Experimental results

formula & method & microindentation hardness [GPa] \\
\hline
CaB6 (load 1 N, 298 K) & experiment & 26.9 \\